compound	static permittivity (measured)
SrTiO3 (at 1 MHz, zero bias, approximate, 300 K)	350
SnTe	1500
LaAlO3 (polycrystal, rhombohedral, orientational average)	23.7
CaF2 (298 K)	6.8
Ba0.3Sr0.2La0.5Mg0.25Ti0.75O3 (ceramic, at microwave frequency, solid solution 0.5Ba0.6Sr0.4TiO3-0.5La(Mg0.5Ti0.5)O3)	55
Nd(Zn0.5Ti0.5)O3 (ceramic, microwave frequency)	36
KH2PO4 (point group -42m, along c)	21
Na0.44K0.04Bi0.48Ba0.04TiO3 (ceramic, morphotropic phase boundary composition)	810